Experimental results

By experiment, one obtains for MgO (Fm-3m, at 589 nm, periclase) a refractive index of 1.736.
By experiment, one obtains for Mg2B8O14(H2O)5 (at 589 nm, halurgite, middle principal value) a refractive index of 1.545.
Measurements on BaB2O4 (at 589.3 nm, in the basal plane) yield a refractive index of 1.6705.
By experiment, one obtains for Pb5(AsO4)3Cl (P63/m, at 589 nm, mimetite, along c) a refractive index of 2.129.
Measurements on Mg3SiO4F2 (Pnma, at 589 nm, norbergite, natural mineral, some OH replacing F, least principal value) yield a refractive index of 1.56.
Measurements on Ge (Fd-3m, at 619.9 nm, diamond) yield a refractive index of 5.583.
Measurements on RbFe(SO4)2(H2O)12 (at 656.3 nm, alum) yield a refractive index of 1.4789.
Measurements on Pt (at 589 nm, 300 K) yield a refractive index of 2.23.
By experiment, one obtains for LiTaO3 (at 600 nm, rhombohedral perovskite, along c, 298 K) a refractive index of 2.188.
Measurements on InAs (F-43m, zincblende, at band-gap photon energy, approximate, 298 K) yield a refractive index of 3.52.
By experiment, one obtains for K2H2P2O6(H2O)3 (at 589 nm, middle principal value, 298 K) a refractive index of 1.4843.
Measurements on SiC (at 589 nm, α, middle principal value) yield a refractive index of 2.648.